Values from experiment

MgO (Fm-3m, periclase) | experimental | melting point 3141 K